Reported measurements

In (I4/mmm, A6 (tetragonal)) | lab-measured | Young's modulus 10.69 GPa
Fe0.91Ni0.09 (polycrystal, isotropic value) | lab-measured | Young's modulus 192.5 GPa